When TiO2 (P42/mnm, ceramic, rutile, 400 K) is measured, the thermal conductivity is 8.8 W/(m K).
Researchers measured Gd3Ga5O12 (Ia-3d, garnet, 300 K) and found that its thermal conductivity is 9 W/(m K).
When Zn (polycrystal, hexagonal, 298 K) is measured, the thermal conductivity is 112.7 W/(m K).
When LiOH (solid phase) is measured, the thermal conductivity is 1.3 W/(m K).
When Ge8Sb34Te58 (bulk) is measured, the thermal conductivity is 1.8 W/(m K).
Researchers measured SiC (8e+15 carriers per cm³, 6H, n-type, in the basal plane, 293 K) and found that its thermal conductivity is 387 W/(m K).
When Ti2SC (lattice part, total minus Wiedemann-Franz electronic part, 298 K) is measured, the thermal conductivity is 30 W/(m K).
Researchers measured Si (amorphous, film, electron-beam evaporated, 227 nm thick, 300 K) and found that its thermal conductivity is 1.5 W/(m K).